Experimental results

By experiment, one obtains for SiC (P63mc, 6H, donor, shallower level (ED1), for N) a defect level below the conduction band of 85 meV. Measurements on GaP (F-43m, zincblende, donor, on P site, for S) yield a defect level below the conduction band of 104.1 meV.